Laboratory data

composition	refractive index (experimental)
GdF3 (film, at 200 nm)	1.68
KAlSi3O8 (P1, at 589 nm, microcline, middle principal value)	1.5238
GaAs (at the band gap energy)	3.62
MgO (polycrystal, at 587.6 nm, hot-pressed)	1.737